According to lab measurements, KMgCl3(H2O)6 (Pnna, carnallite, measured specific gravity) has a density of 1.602 g/cm³. In the laboratory, MnSiF6(H2O)6 (R-3, trigonal (I6_1)) shows a density of 1.903 g/cm³. According to lab measurements, CoAs3 (cubic, 298 K) has a density of 6.84 g/cm³. According to lab measurements, Na3Li3Al2F12 (cryolithionite, specific gravity) has a density of 2.78 g/cm³. According to lab measurements, SiS (288 K) has a density of 1.853 g/cm³. According to lab measurements, ZnHg3S2Cl4 (calculated from X-ray cell) has a density of 5.861 g/cm³. In the laboratory, MgCr2O4 (Fd-3m, spinel, specific gravity) shows a density of 4.41 g/cm³. According to lab measurements, HPO3 (amorphous, 195 K) has a density of 2.176 g/cm³. According to lab measurements, CdGa2Te4 (defect chalcopyrite) has a density of 5.9 g/cm³. In the laboratory, Co3(AsO4)2 (P21/c, X-ray density) shows a density of 5.2 g/cm³. In the laboratory, Mg3Si2O5(OH)4 (Cm, lizardite, calculated from X-ray cell) shows a density of 2.58 g/cm³. In the laboratory, SrSi (Cmcm, CrB type (CaSi isotype)) shows a density of 3.39 g/cm³. According to lab measurements, CaAl12O19 (P63/mmc, hibonite, magnetoplumbite type, theoretical density) has a density of 3.79 g/cm³. In the laboratory, K0.996Ga1.038Sn0.963Se4 (β, monoclinic, calculated from X-ray cell) shows a density of 4.218 g/cm³. According to lab measurements, H2O (P63/mmc, ice Ih) has a density of 0.93 g/cm³. In the laboratory, HMnO2 (Pnma, groutite, calculated from lattice constants) shows a density of 4.172 g/cm³.